{"formula": "LaMn0.5Ni0.5O3 (perovskite, insulating)", "source": "experimental", "magnetic order": "ferromagnetic"}
{"formula": "VBr2", "source": "experimental", "magnetic order": "antiferromagnetic"}
{"formula": "NpAs", "source": "experimental", "magnetic order": "antiferromagnetic"}
{"formula": "CsMnBr3(H2O)2", "source": "experimental", "magnetic order": "antiferromagnetic"}
{"formula": "FeO (wustite, bulk)", "source": "experimental", "magnetic order": "antiferromagnetic"}
{"formula": "Fe7S8 (NiAs type with ordered Fe vacancies)", "source": "experimental", "magnetic order": "ferrimagnetic"}
{"formula": "YCo5", "source": "experimental", "magnetic order": "ferromagnetic"}
{"formula": "FeF2 (crystalline)", "source": "experimental", "magnetic order": "antiferromagnetic"}